The band gap is 1.0 eV for SnSe₂ and 2.4 eV for SiSe₂.